Reported measurements

CrCl3 (ferromagnetic layers stacked antiparallel) | experimental | magnetic order antiferromagnetic
CeRu2Si1.2Ge0.8 (I4/mmm, ThCr2Si2 type) | experimental | magnetic order antiferromagnetic
Dy (below Curie temperature; helical antiferromagnetic above it) | experimental | magnetic order ferromagnetic
Nd2PtSi3 (AlB2-derived hexagonal) | experimental | magnetic order ferromagnetic
NaFeAs (stripe order) | experimental | magnetic order antiferromagnetic
CrSBr | experimental | magnetic order antiferromagnetic
BiFeO3 (R3c, rhombohedrally distorted perovskite, with weak ferromagnetism from spin canting) | experimental | magnetic order antiferromagnetic
NaO2 | experimental | magnetic order antiferromagnetic
TbAl (orthorhombic) | experimental | magnetic order antiferromagnetic
FeRh (Pm-3m, CsCl type, becomes ferromagnetic above about 350 K) | experimental | magnetic order antiferromagnetic
TmMn6Sn6 (P6/mmm, HfFe6Sn6 type) | experimental | magnetic order antiferromagnetic
MnAu | experimental | magnetic order antiferromagnetic
La2CuO4 (orthorhombic, oxygen-deficient; absent in oxygen-annealed crystal) | experimental | magnetic order antiferromagnetic
TbAg2In (Fm-3m, L2_1 (Heusler)) | experimental | magnetic order antiferromagnetic
CeC2 (powder, CaC2 type) | experimental | magnetic order antiferromagnetic
SrCoO3 (Pm-3m, cubic perovskite) | experimental | magnetic order ferromagnetic
Co3O4 (cubic spinel) | experimental | magnetic order antiferromagnetic
NiS2 (non-collinear) | experimental | magnetic order antiferromagnetic
Gd2Ni17 | experimental | magnetic order ferrimagnetic
Ni (close-packed cubic) | experimental | magnetic order ferromagnetic
LaMnO3 (distorted perovskite, ferromagnetic coupling along two axes, antiferromagnetic along the third) | experimental | magnetic order antiferromagnetic
MnBi2Te4 (A-type, bulk) | experimental | magnetic order antiferromagnetic
Pu3S4 | experimental | magnetic order antiferromagnetic
GdP (Fm-3m, rocksalt) | experimental | magnetic order antiferromagnetic